Laboratory data

compound, source, refractive index
"CaMgSiO4 (Pnma, at 589 nm, monticellite, middle principal value)", experimental, 1.655
"SiO2 (amorphous, film, approximate, thermally grown)", experimental, 1.46